Measured properties

compound	bond length (experimental) [Å]
Mg3Al2(SiO4)3 (pyrope, mean over octahedral Al site, for Al-O)	1.9
ZnSe (F-43m, zinc blende, for Zn-Se)	2.5